Laboratory data

When YFe4Co6Si2 (I4/mmm, ThMn12 type) is measured, the Curie temperature is 820 K. When NpC (NaCl type, transition from antiferromagnetic phase) is measured, the Curie temperature is 220 K. Researchers measured Fe3C (cementite) and found that its Curie temperature is 483 K. When YFe10V2 (I4/mmm, ThMn12 type) is measured, the Curie temperature is 532 K. Researchers measured Fe3O4 (Fd-3m, spinel, ferrimagnetic, from 111Cd probe) and found that its Curie temperature is 848 K. Researchers measured Ce4Pt9Al13 (polycrystal, ferromagnetic or ferrimagnetic, not distinguished) and found that its Curie temperature is 0.88 K. When Lu6Fe23 is measured, the Curie temperature is 485 K. When La0.65Ca0.35MnO3 is measured, the Curie temperature is 248 K.